Laboratory data

Q: What transition pressure has been measured for AgI (298 K)?
A: 2.9 kbar.

Task: give the experimental result for MnF2 (rutile, to orthorhombic high-pressure phase, 298 K).
Answer: transition pressure 9.5 kbar

Task: give the experimental result for SiO2 (coesite, to stishovite, 1273 K).
Answer: transition pressure 91 kbar

Task: give the experimental result for Ba (II, to Ba III, on up-stroke).
Answer: transition pressure 120 kbar

Task: give the experimental result for SmS (Fm-3m, NaCl type, to metallic gold phase, same NaCl structure).
Answer: transition pressure 6.5 kbar

Task: give the experimental result for P (red, to black phosphorus, hydrostatic, without shear).
Answer: transition pressure 80 kbar

Q: What transition pressure has been measured for (V0.9625Cr0.0375)2O3 (R-3c, corundum, isostructural, paramagnetic insulator to metal, 298 K)?
A: 12 kbar.

Task: give the experimental result for Cu2HgI4 (I-42m, β, to γ phase, approximate, 298 K).
Answer: transition pressure 26 kbar

Q: What transition pressure has been measured for TeO2 (P41212, paratellurite, to orthorhombic D2 structure, second order)?
A: 8.86 kbar.

Q: What transition pressure has been measured for Ba (lower-pressure Ba transition, calibration fixed point, 298 K)?
A: 55 kbar.

Q: What transition pressure has been measured for RbBr (Fm-3m, B1 (NaCl type), to B2 (CsCl type), 296 K)?
A: 4.5 kbar.

Q: What transition pressure has been measured for SiO2 (α-quartz, to coesite)?
A: 20 kbar.

Q: What transition pressure has been measured for Sm0.80Yb0.20S (black (semiconducting), to golden metallic phase, increasing pressure)?
A: 7.5 kbar.

Q: What transition pressure has been measured for CeAl2 (approximate, electronic transition with about 4% volume collapse)?
A: 70 kbar.

Task: give the experimental result for Bi (194.65 K).
Answer: transition pressure 27.7 kbar

Q: What transition pressure has been measured for CdS (P63mc, wurtzite, to NaCl structure, 293 K)?
A: 30 kbar.

Task: give the experimental result for TlNiF3 (6H, to 3C perovskite).
Answer: transition pressure 30 kbar

Q: What transition pressure has been measured for AgNO3 (298 K)?
A: 9.3 kbar.

Task: give the experimental result for Sn (tetragonal (Sn I), to Sn II, at triple point with liquid, 580 K).
Answer: transition pressure 31 kbar

Q: What transition pressure has been measured for Y2O3 (cubic, to monoclinic, approximate onset, completed near 130 kbar, 298 K)?
A: 110 kbar.

Task: give the experimental result for LiH3(SeO3)2 (ferroelectric, ferroelectric to paraelectric phase, 296 K).
Answer: transition pressure 20.2 kbar

Q: What transition pressure has been measured for CaCO3 (R-3c, calcite, approximate)?
A: 15 kbar.

Q: What transition pressure has been measured for SiO2 (α-quartz, to stishovite)?
A: 85 kbar.

Q: What transition pressure has been measured for PbSe (Fm-3m, rock-salt, to orthorhombic)?
A: 43 kbar.